Values from experiment

formula	thermal conductivity (measured) [W/(m K)]
Mo (Im-3m, bcc, 195 K)	138
Zn (hcp, 293 K)	112
SiC (ceramic, sintered with Al2O3 additive, 298 K)	81
ZrO2 (1000 K)	2.2
Sr5(VO4)3F	1.7
ThO2 (sample density 9.1 g/cm3, 2000 K)	2.49
Au (291 K)	290
Ti6O (300 to 1100 K)	4.39